Q: What density has been measured for RhSb2 (P21/c, arsenopyrite, 298 K)?
A: 8.9 g/cm³.

Q: What density has been measured for Ni (commercial purity, 99.4% Ni, wrought, 298 K)?
A: 8.9 g/cm³.

Task: give the experimental result for LaGa0.62Sn0.32Sb2 (LaSn0.75Sb2 type, orthorhombic, X-ray density).
Answer: density 6.9 g/cm³

Q: What density has been measured for La2Zr2O7 (Fd-3m, pyrochlore, X-ray density)?
A: 6.1 g/cm³.

Task: give the experimental result for MgCl2 (R-3m, chloromagnesite, 298 K).
Answer: density 2.3 g/cm³

Task: give the experimental result for BaFe12O19 (M-type hexagonal ferrite).
Answer: density 5.3 g/cm³

Task: give the experimental result for Fe0.362Co0.638 (65 wt% Co).
Answer: density 8.2 g/cm³

Q: What density has been measured for HgTe (F-43m, zincblende, 300 K)?
A: 8.1 g/cm³.

Q: What density has been measured for Na4Si24?
A: 2.4 g/cm³.

Task: give the experimental result for HgSO4 (rhombic, 293 K).
Answer: density 6.5 g/cm³

Q: What density has been measured for PtB?
A: 17 g/cm³.

Task: give the experimental result for Be3Al2Si6O18 (P6/mcc, beryl, average specific gravity).
Answer: density 2.7 g/cm³